Ni (polycrystal, magnetically saturated at about 675 Oe, internal stresses from rolling and quenching) | lab-measured | Young's modulus 218 GPa
GaP (computed from single-crystal stiffnesses, along [011]) | lab-measured | Young's modulus 144.7 GPa
Si (computed from single-crystal stiffnesses, along [111]) | lab-measured | Young's modulus 187.5 GPa
Ag (polycrystal, 99.97% purity, 673 K) | lab-measured | Young's modulus 67 GPa
SiC (ceramic, ceramic grade SiC-2) | lab-measured | Young's modulus 410 GPa
Th (298 K) | lab-measured | Young's modulus 71 GPa
Ti0.497Ni0.503 (austenite, shape-memory fiber) | lab-measured | Young's modulus 67 GPa
P (black phosphorus, few-layer flake (phosphorene), along zigzag) | lab-measured | Young's modulus 116.1 GPa
Al | lab-measured | Young's modulus 68 GPa
V | lab-measured | Young's modulus 132 GPa
V5Si3 | lab-measured | Young's modulus 257 GPa
TaC0.90 (polycrystal, 298 K) | lab-measured | Young's modulus 477 GPa
Al2O3 (ceramic, 99.8% alumina) | lab-measured | Young's modulus 386 GPa
TiN (film, 1.3 um film on steel, 15 min pre-sputtering) | lab-measured | Young's modulus 456 GPa
KCl | lab-measured | Young's modulus 24.1 GPa
Ti3SiC2 (approximate value) | lab-measured | Young's modulus 330 GPa